When NiSO4(H2O)7 (P212121, morenosite) is measured, the density is 1.948 g/cm³.
When NaCl (initial density of shock-compression sample) is measured, the density is 2.15 g/cm³.
When NiAs (niccolite) is measured, the density is 7.77 g/cm³.
When ErCl3 (C2/m) is measured, the density is 3.77 g/cm³.
When Ag2Se (hi-naumannite, cubic, 443 K) is measured, the density is 7.862 g/cm³.
Researchers measured Mg(OH)2 (P-3m1, brucite, specific gravity) and found that its density is 2.4 g/cm³.
When Cu1.79S (digenite (cubic, deformed fluorite), Cu-rich side, 298 K) is measured, the density is 5.605 g/cm³.
When Bi7Ta3O18 is measured, the density is 9.395 g/cm³.